- CaMn2(BeSiO4)3 (trimerite): monoclinic angle β (experimental) 90.2 °
- Ce2LiGe6 (powder, La2AlGe6 type, mS36): monoclinic angle β (experimental) 101.7 °